Laboratory data

Q: What unit cell has been measured for CuGaTe2 (I-42d, chalcopyrite)?
A: a = 5.994 Å.

Q: What unit cell has been measured for CoSb3 (powder, cubic)?
A: a = 9.035 Å.

Q: What unit cell has been measured for Gd (hcp)?
A: a = 3.634 Å, c = 5.781 Å.

Task: give the experimental result for CaSnSiO5 (malayaite, monoclinic setting with a < c).
Answer: unit cell a = 6.66 Å, b = 8.89 Å, c = 7.15 Å

Task: give the experimental result for TlYP2O7 (NaFeP2O7 (I) type).
Answer: unit cell a = 7.703 Å, b = 10.932 Å, c = 8.636 Å

Q: What unit cell has been measured for La3Ba3Cu6O14 (tetragonal)?
A: a = 3.9 Å, c = 11.69 Å.

Q: What unit cell has been measured for MnNb2O6 (powder, columbite)?
A: a = 14.413 Å, b = 5.759 Å, c = 5.083 Å.

Q: What unit cell has been measured for CaNiBP2O7(OH)3 (monoclinic)?
A: a = 10.252 Å, b = 8.336 Å, c = 9.175 Å.